Band gap
- SbNbO₄: 3.1 eV
- Y₃Fe₅O₁₂: 2.8 eV